When W ((110) face, assuming monolayer capacity N1 = 2e14, for Xe) is measured, the heat of adsorption is 0.50303 eV.
Researchers measured W (zero coverage limit, for K) and found that its heat of adsorption is 2.55 eV.